Reported measurements

According to lab measurements, CaAl2Si2O8 (P-1, anorthite) has a melting point of 1550 °C.
In the laboratory, Ca2SiO4 (α, approximate) shows a melting point of 2130 °C.
According to lab measurements, UNi5 has a melting point of 1295 °C.
In the laboratory, NbO2 (tetragonal) shows a melting point of 1902 °C.